Reported measurements

LaBr3 (P63/m, hexagonal, along c) | lab-measured | linear thermal expansion coefficient 13.46 10⁻⁶/K
Yb (673 K) | lab-measured | linear thermal expansion coefficient 30.6 10⁻⁶/K
AuZn (298 K) | lab-measured | linear thermal expansion coefficient 19.9 10⁻⁶/K
Ni (1500 K) | lab-measured | linear thermal expansion coefficient 20.3 10⁻⁶/K
CdTe (zincblende, 298 K) | lab-measured | linear thermal expansion coefficient 4.5 10⁻⁶/K
SiO2 (tridymite, above the low-high transformations, 483 to 873 K) | lab-measured | linear thermal expansion coefficient 10.4 10⁻⁶/K
Te | lab-measured | linear thermal expansion coefficient 18 10⁻⁶/K
NaBrO3 (493 K) | lab-measured | linear thermal expansion coefficient 47.6 10⁻⁶/K
Al2O3 (ceramic, 99% alumina) | lab-measured | linear thermal expansion coefficient 8 10⁻⁶/K
MgO (mean value up to 1200 C) | lab-measured | linear thermal expansion coefficient 13.5 10⁻⁶/K
Ir (83 to 273 K) | lab-measured | linear thermal expansion coefficient 5.63 10⁻⁶/K
Ti (polycrystal, >99% pure, annealed, 298 K) | lab-measured | linear thermal expansion coefficient 9 10⁻⁶/K